Experimental results

| compound | hole mass [m_e], experimental |
|---|---|
| InAs (cubic (Td), light holes) | 0.027 |
| CuBr (from exciton shifts and reduced mass 0.23) | 1.3 |
| Si (averaged over directions, light holes, 4 K) | 0.17 |
| InAs (cubic, light holes) | 0.026 |